{"formula": "SnO2 (tetragonal)", "source": "lab-measured", "linear thermal expansion coefficient [10⁻⁶/K]": 4}
{"formula": "InP (293 to 633 K)", "source": "lab-measured", "linear thermal expansion coefficient [10⁻⁶/K]": 4.85}
{"formula": "Mo2C (approximate)", "source": "lab-measured", "linear thermal expansion coefficient [10⁻⁶/K]": 8.5}
{"formula": "Ni (400 K)", "source": "lab-measured", "linear thermal expansion coefficient [10⁻⁶/K]": 13.3}
{"formula": "La2Zr2O7", "source": "lab-measured", "linear thermal expansion coefficient [10⁻⁶/K]": 9.2}
{"formula": "NaF (Fm-3m, NaCl structure, 800 K)", "source": "lab-measured", "linear thermal expansion coefficient [10⁻⁶/K]": 46.4}
{"formula": "SiO2 (amorphous, fused silica, 1000 K)", "source": "lab-measured", "linear thermal expansion coefficient [10⁻⁶/K]": 0.37}
{"formula": "RuO2 (in the basal plane, 300 K)", "source": "lab-measured", "linear thermal expansion coefficient [10⁻⁶/K]": 7}
{"formula": "Al2O3 (polycrystal, α, fibre, >99 wt% pure)", "source": "lab-measured", "linear thermal expansion coefficient [10⁻⁶/K]": 8}
{"formula": "CaF2 (473 K)", "source": "lab-measured", "linear thermal expansion coefficient [10⁻⁶/K]": 22.4}
{"formula": "TiN (298 to 1673 K)", "source": "lab-measured", "linear thermal expansion coefficient [10⁻⁶/K]": 9}
{"formula": "C (Fd-3m, diamond, approximate value)", "source": "lab-measured", "linear thermal expansion coefficient [10⁻⁶/K]": 1}
{"formula": "Ta2N (P63/mmc, hexagonal)", "source": "lab-measured", "linear thermal expansion coefficient [10⁻⁶/K]": 5.2}
{"formula": "GaAs (F-43m, zincblende, 298 K)", "source": "lab-measured", "linear thermal expansion coefficient [10⁻⁶/K]": 6.68}
{"formula": "CaO (mean, 293 to 973 K)", "source": "lab-measured", "linear thermal expansion coefficient [10⁻⁶/K]": 14}
{"formula": "CeSn3 (provisional reference values, 750 K)", "source": "lab-measured", "linear thermal expansion coefficient [10⁻⁶/K]": 18.6}
{"formula": "Be (1500 K)", "source": "lab-measured", "linear thermal expansion coefficient [10⁻⁶/K]": 23.7}
{"formula": "SiC (ceramic, insulating substrate material)", "source": "lab-measured", "linear thermal expansion coefficient [10⁻⁶/K]": 3.7}
{"formula": "Pr (P63/mmc, α-La type (dhcp))", "source": "lab-measured", "linear thermal expansion coefficient [10⁻⁶/K]": 6.79}
{"formula": "MgCr2O4 (picrochromite, 373 to 473 K)", "source": "lab-measured", "linear thermal expansion coefficient [10⁻⁶/K]": 5.76}
{"formula": "ZrB2 (along c, 1100 to 1800 K)", "source": "lab-measured", "linear thermal expansion coefficient [10⁻⁶/K]": 7.04}
{"formula": "GaSb (300 K)", "source": "lab-measured", "linear thermal expansion coefficient [10⁻⁶/K]": 6.9}
{"formula": "Zn (in the basal plane, 293 to 673 K)", "source": "lab-measured", "linear thermal expansion coefficient [10⁻⁶/K]": 16}
{"formula": "C (Fd-3m, diamond, 1500 K)", "source": "lab-measured", "linear thermal expansion coefficient [10⁻⁶/K]": 5.6}
{"formula": "Lu2O3 (ceramic, approximate)", "source": "lab-measured", "linear thermal expansion coefficient [10⁻⁶/K]": 6.8}
{"formula": "Fe (Im-3m, α, bcc, 273 to 1073 K)", "source": "lab-measured", "linear thermal expansion coefficient [10⁻⁶/K]": 14.5}
{"formula": "ZrB2", "source": "lab-measured", "linear thermal expansion coefficient [10⁻⁶/K]": 8.1}
{"formula": "TiO2 (tetragonal, along c, 298 to 573 K)", "source": "lab-measured", "linear thermal expansion coefficient [10⁻⁶/K]": 9.2}
{"formula": "SiC (ceramic, typical of most product forms, 298 to 773 K)", "source": "lab-measured", "linear thermal expansion coefficient [10⁻⁶/K]": 3.9}
{"formula": "Fe (1100 K)", "source": "lab-measured", "linear thermal expansion coefficient [10⁻⁶/K]": 16.7}
{"formula": "Si3N4 (α, 298 to 1273 K)", "source": "lab-measured", "linear thermal expansion coefficient [10⁻⁶/K]": 2.87}
{"formula": "BaTiO3 (orthorhombic, pseudocubic cell axis, along c, 174 to 277 K)", "source": "lab-measured", "linear thermal expansion coefficient [10⁻⁶/K]": -0.9}